Experimental results

[measured] Zr3Al2 (P42/mnm, Zr3Al2 type): unit cell = a = 7.63 Å, c = 6.998 Å
[measured] Ti0.325Fe0.242Ga0.433 (298 K): unit cell = a = 12.01 Å